Values from experiment

## CdS (α, hexagonal, 298 K)
Lab-measured results
formation enthalpy: -162 kJ/mol

## Fe2SiO4 (Pnma, olivine, 298.15 K)
Lab-measured results
formation enthalpy: -1480 kJ/mol